Measured properties

Fe2O3 | measured | work function 5.4 eV
W ((110) face, 298 K) | measured | work function 5.14 eV
HfO2 (apparent (Richardson) work function, 1300 to 1500 K) | measured | work function 3.76 eV
Cd (flagged relatively uncertain) | measured | work function 4.22 eV
LaB6 ((110) face, Richardson work function, 1200 to 1650 K) | measured | work function 2.68 eV
CdTe (approximate, p-type) | measured | work function 5.5 eV
Sb2Te3 (bulk material value) | measured | work function 4.45 eV
Ag | measured | work function 4.28 eV
Au ((110) face) | measured | work function 5.2 eV
Cs (mean of literature values) | measured | work function 1.89 eV
Ni80Fe20 | measured | work function 5 eV
TiN (film, approximate value, bottom electrode film) | measured | work function 4.5 eV
Cr | measured | work function 4.51 eV
LaB6 ((210) face, before oxygen exposure) | measured | work function 2.2 eV
W ((116) face) | measured | work function 4.3 eV
C (monolayer, graphene, approximate value) | measured | work function 4.5 eV
Au (Fm-3m, polycrystal, fcc) | measured | work function 5.1 eV
AgBr (on Ag substrate, assuming Fermi level aligned with Ag) | measured | work function 5.3 eV
C (graphite) | measured | work function 4.8 eV
Si (diamond, 300 K) | measured | work function 4.8 eV
Ta ((100) face, bcc) | measured | work function 4.17 eV
W ((116) face, relative to W foil reference taken as 4.55 eV) | measured | work function 4.59 eV
Hf (above the allotropic transition point) | measured | work function 3.53 eV
Ta (body-centered cubic) | measured | work function 4.12 eV